## Ni2SiO4 (olivine)
Measured results
unit cell: a = 4.726 Å, b = 10.118 Å, c = 5.913 Å

## Na2UO4 (high-temperature orthorhombic)
Measured results
unit cell: a = 5.97 Å, b = 11.68 Å, c = 5.8 Å

## Mg5Ga2 (D8g (Mg5Ga2 type))
Measured results
unit cell: a = 13.708 Å, b = 7.017 Å, c = 6.02 Å

## La4Ge3S12 (trigonal La4Ge3S12 type)
Measured results
unit cell: a = 19.4 Å, c = 8.1 Å